- GaAs (at 3390 nm, cubic (-43m), r41): Pockels coefficient (experimental) 1.2 pm/V
- ZnS (F-43m, at 400 nm, sphalerite, r41, unclamped): Pockels coefficient (experimental) 1.1 pm/V
- Bi12GeO20 (at 632.8 nm, sillenite, r41, 298 K): Pockels coefficient (experimental) 3.4 pm/V
- LiTaO3 (at 633 nm, trigonal (3m), r13, unclamped): Pockels coefficient (experimental) 7 pm/V